Values from experiment

formula & method & size of the conduction band offset [eV] \\
\hline
ZnTe ((110) face, crystalline ZnTe on GaSb(110), with GaSb, ZnTe's edge is higher) & experiment & 1.25 \\
InSb ((110) face, amorphous Si on InSb(110), with Si, Si's edge is higher) & experiment & 0.94 \\
GaAs (GaAs Γ minimum to AlAs X minimum, with AlAs, AlAs's edge is higher, 298 K) & experiment & 0.27 \\
InN (P63mc, (0001) face, wurtzite, with GaN) & experiment & 2.22 \\
ZnSe (with GaAs, 298 K) & experiment & 0.059 \\
InN (film, from measured valence offset and band gaps, with GaN, GaN's edge is higher) & experiment & 2.22 \\
Si3N4 (film, MBE film, with GaN, Si3N4's edge is higher) & experiment & 2.5 \\
(Al0.2Ga0.8)2O3 (film, ALD Al2O3 on PLD film, type I, with Al2O3, Al2O3's edge is higher) & experiment & 1.57 \\
GaAs ((001) face, MgO on GaAs(001), with MgO) & experiment & 2.2 \\
SiO2 (amorphous, film, Fowler-Nordheim tunnelling barrier height, with Si, SiO2's edge is higher) & experiment & 3.25 \\
Si ((100) face, ultrathin oxide, 1000 C dry oxidation; from valence offset and measured oxide gap, with SiO2, SiO2's edge is higher) & experiment & 3.34 \\
Bi2Te3 ((111) face, type-I interface on CdTe(111), with CdTe, CdTe's edge is higher) & experiment & 1.12 \\
CdTe ((111) face, alpha-Sn on CdTe(111), with Sn) & experiment & 0.26 \\
Si (thermally oxidized silicon, approximate, with SiO2, SiO2's edge is higher) & experiment & 3.2 \\
GaSe (amorphous Ge on cleaved GaSe, with Ge) & experiment & 0.55 \\
CdTe (average of several measurements, with HgTe, CdTe's edge is higher) & experiment & 1.16 \\
SiO2 (amorphous, film, oxide 1.8-4.5 nm thick, with Si) & experiment & 2.75 \\
Ta2O5 (with Si, Ta2O5's edge is higher) & experiment & 0.77 \\
InP (with In0.53Ga0.47As, InP's edge is higher) & experiment & 0.26 \\
InP ((110) face, amorphous Ge on InP(110), with Ge, Ge's edge is higher) & experiment & 0.04 \\
InP ((110) face, amorphous Si on InP(110), staggered gaps, with Si, Si's edge is higher) & experiment & 0.41 \\
CdS (amorphous Si on cleaved CdS, staggered gaps, with Si, Si's edge is higher) & experiment & 0.24 \\
GaSe (amorphous Ge on cleaved GaSe, with Ge, GaSe's edge is higher) & experiment & 0.55 \\
CdS (film, chemical bath SnS; from valence offset and gaps, with SnS, SnS's edge is higher) & experiment & 0.49 \\
Si (hydrogenated amorphous Si (n-type a-Si:H) on p-type crystalline Si; extracted by comparison with calculated sheet density, with Si) & experiment & 0.15 \\
InP ((110) face, amorphous Si overlayer, with Si) & experiment & 0.41 \\
Al2O3 (film, with Si, Al2O3's edge is higher) & experiment & 2.75 \\
Ga2O3 (C2/m, (-201) face, β, Ga2O3 grown on sapphire, with AlN) & experiment & 1.75 \\
Al0.48In0.52As (lattice-matched heterostructure, with Ga0.47In0.53As, Al0.48In0.52As's edge is higher) & experiment & 0.5 \\
GaN ((0001) face, InN on GaN(0001), with InN) & experiment & 2.22 \\
AlSb (multiple quantum well, with GaSb) & experiment & 0.45 \\
Ga2O3 (ALD-deposited HfSiO4 film, from valence offset and gaps, with HfSiO4, HfSiO4's edge is higher) & experiment & 2.38 \\